Reported measurements

## Ar (Fm-3m, fcc, low temperature)
Experimental results
bulk modulus: 3.03 GPa

## NaI
Experimental results
bulk modulus: 15.6 GPa

## HgTe (F-43m, zincblende, reciprocal of measured volume compressibility)
Experimental results
bulk modulus: 38.5 GPa

## Nd
Experimental results
bulk modulus: 29.2 GPa

## MnF2 (P42/mnm, rutile)
Experimental results
bulk modulus: 94 GPa

## CaF2 (from single-crystal elastic constants, 195 K)
Experimental results
bulk modulus: 85.9 GPa

## MnO (isothermal, 298 K)
Experimental results
bulk modulus: 144 GPa

## Ca3Al2(SiO4)3 (Ia-3d, grossular garnet, isothermal, 300 K)
Experimental results
bulk modulus: 166.6 GPa

## NiO
Experimental results
bulk modulus: 205 GPa

## V2AlC
Experimental results
bulk modulus: 201 GPa

## Mo (isothermal, pressure derivative fixed from ultrasonics)
Experimental results
bulk modulus: 267 GPa

## (Mg0.92Fe0.075)2SiO4 (olivine, adiabatic, Hill average of single-crystal constants, 298 K)
Experimental results
bulk modulus: 126.72 GPa

## Fe (α (bcc))
Experimental results
bulk modulus: 162.5 GPa

## YBa2Cu3O6.93 (powder, refit of the pressure data with free pressure derivative of 28)
Experimental results
bulk modulus: 115 GPa

## GeS
Experimental results
bulk modulus: 40.7 GPa

## Au (300 K)
Experimental results
bulk modulus: 167.5 GPa